Reported measurements

In the laboratory, CdTe (acceptor, Te site, for P) shows a defect level above the valence band of 68.2 meV.
In the laboratory, InSb (acceptor, for Au) shows a defect level above the valence band of 43 meV.
According to lab measurements, Ge (for In) has a defect level above the valence band of 11.61 meV.
According to lab measurements, ZnO (acceptor, from temperature dependence of photoluminescence, for As) has a defect level above the valence band of 180 meV.